Experimental results

compound, source, linear thermal expansion coefficient [10⁻⁶/K]
"Pu (gamma, average, 1945 value)", measured, 36
Ag (90 K), measured, 15.03
"ThO2 (Fm-3m, fluorite type, mean coefficient on heating, labelled alpha-1000)", measured, 8.2
"Al2O3 (thermally grown oxide, 1273 K)", measured, 8